Reported measurements

When MnO(OH) (P21/c, at 671 nm, manganite, middle principal value) is measured, the refractive index is 2.25.

Researchers measured IrCl3(NH3)4(H2O) (at 589 nm, in the basal plane) and found that its refractive index is 1.6576.

When Cs2Cd(SO4)2(H2O)6 (at 656 nm, monoclinic, middle principal value) is measured, the refractive index is 1.4976.

When Al2SiO4F2 (at 589 nm, topaz, colourless gem, greatest principal value) is measured, the refractive index is 1.62.